composition	formation enthalpy (experimental) [kcal/mol]
Pb3O2(CO3) (298 K)	-273
TaCl4 (298 K)	-169.5
SiO2 (C2/c, coesite)	-216.4
NaI (Fm-3m, NaCl structure, 298 K)	-68.8
PbI2 (from solid iodine)	-39.8
PtS (298 K)	-19.7
MoO2Cl2	-169.8
RbClO4 (298 K)	-100.87